Measured properties

According to lab measurements, Si (substitutional double donor, singly ionised state D+ (+/++), for S) has a defect level below the conduction band of 612 meV.
In the laboratory, Si (double donor, singly ionized state (+/2+), ground state, for oxygen thermal donor TDD1) shows a defect level below the conduction band of 156.3 meV.
According to lab measurements, Si (interstitial double donor, neutral Mg0 (0/+), for Mg) has a defect level below the conduction band of 108 meV.
According to lab measurements, CdTe (donor, Br on Te site, halogen-compensated semi-insulating, for Br) has a defect level below the conduction band of 26 meV.
According to lab measurements, Si (donor, neutral, ground state, for Bi) has a defect level below the conduction band of 70.47 meV.
According to lab measurements, GaAs (donor, Ga site, low temperature, for Si) has a defect level below the conduction band of 5.839 meV.
In the laboratory, GaN (donor, Ga site; measured 1s-2p spacing plus effective-mass 2p binding energy, for Si) shows a defect level below the conduction band of 30.6 meV.
According to lab measurements, SiC (P63mc, 6H, k1, k2 sites, tentative identification, for C vacancy) has a defect level below the conduction band of 525 meV.
According to lab measurements, GaAs (donor, on Ga site, for Ge) has a defect level below the conduction band of 5.908 meV.
According to lab measurements, GaP (second electron bound at metastable centred O-, P site, for O) has a defect level below the conduction band of 570 meV.
According to lab measurements, FeSi2 (film, β, donor, approximate, activation energy from extrinsic resistivity, for Co) has a defect level below the conduction band of 50 meV.
According to lab measurements, Ga2O3 (C2/m, film, 1.8e+17 carriers per cm³, β, donor, Ga site, lowered by heavy doping, for Si) has a defect level below the conduction band of 31.2 meV.
According to lab measurements, GaN (film, donor, ion-implanted and annealed, about 25% compensation assumed, for S) has a defect level below the conduction band of 48 meV.
In the laboratory, Ge (neutral donor, ionization energy, for P) shows a defect level below the conduction band of 12.76 meV.
In the laboratory, SiC (6H, donor, C site, probably hexagonal site, for N) shows a defect level below the conduction band of 85 meV.
According to lab measurements, GaP (donor, P site, for O) has a defect level below the conduction band of 893 meV.
In the laboratory, Si (donor, neutral Se2 pair, C-center, for Se pair) shows a defect level below the conduction band of 206.4 meV.
In the laboratory, Ge (for Mn, 30 to 400 K) shows a defect level below the conduction band of 370 meV.
In the laboratory, Si (donor, substitutional, for As) shows a defect level below the conduction band of 53.8 meV.
According to lab measurements, Ga2O3 (C2/m, β, donor, low donor concentration limit, approximate, for Si) has a defect level below the conduction band of 30 meV.
According to lab measurements, SiC (P63mc, 6H, donor, h site, for V) has a defect level below the conduction band of 1480 meV.
In the laboratory, SiC (F-43m, 3C, donor, for N) shows a defect level below the conduction band of 53.6 meV.
According to lab measurements, Si (neutral donor pair, 1s(A1g) ground state, for Te2 pair) has a defect level below the conduction band of 158 meV.
According to lab measurements, GaAs (donor, Ga site, for Ge) has a defect level below the conduction band of 5.9 meV.